In the laboratory, AgAsS2 (R-3, trechmannite, synthetic) shows a density of 4.8 g/cm³.
According to lab measurements, CaAl2Si2O8 (anorthite, natural, An95.4, initial sample density) has a density of 2.8 g/cm³.
According to lab measurements, Be3Al2Si6O18 (beryl, golden variety) has a density of 2.7 g/cm³.
According to lab measurements, Na2BaMnTiB2Si6O20 (tienshanite) has a density of 3.3 g/cm³.
In the laboratory, AgCl (80 K) shows a density of 5.7 g/cm³.
In the laboratory, Sm2O2S (hexagonal) shows a density of 6.9 g/cm³.
According to lab measurements, K3Fe(CN)6 (monoclinic) has a density of 1.9 g/cm³.
According to lab measurements, Nd2Te3 (orthorhombic, 298 K) has a density of 7 g/cm³.
According to lab measurements, NH4H2PO4 (given as specific gravity) has a density of 1.8 g/cm³.
In the laboratory, ZrN (Fm-3m, NaCl type) shows a density of 7.3 g/cm³.
According to lab measurements, Pb5Ge3O11 (trigonal, bulk density) has a density of 7.3 g/cm³.
According to lab measurements, Mn3(B(OH)4)(PO4)(OH)2 (Pnma, seamanite, calculated from X-ray cell) has a density of 3.1 g/cm³.